According to lab measurements, Ar (solid, at triple point) has a heat of fusion of 1.18 kJ/mol.

In the laboratory, As2Te3 shows a heat of fusion of 55.8 kJ/mol.

According to lab measurements, GaI3 has a heat of fusion of 16.32 kJ/mol.

In the laboratory, Cs2SO4 shows a heat of fusion of 36 kJ/mol.

In the laboratory, Li4SiO4 shows a heat of fusion of 31.13 kJ/mol.

According to lab measurements, Pt has a heat of fusion of 22.1 kJ/mol.

In the laboratory, Cs (cubic) shows a heat of fusion of 2.18 kJ/mol.

In the laboratory, N2 (solid, isotope 15N) shows a heat of fusion of 0.7205 kJ/mol.

In the laboratory, Cu (enthalpy term of linear free energy of melting) shows a heat of fusion of 13.05 kJ/mol.

According to lab measurements, CaAl2Si2O8 (anorthite) has a heat of fusion of 123 kJ/mol.

According to lab measurements, Ge has a heat of fusion of 34.73 kJ/mol.

In the laboratory, SrF2 shows a heat of fusion of 29.7 kJ/mol.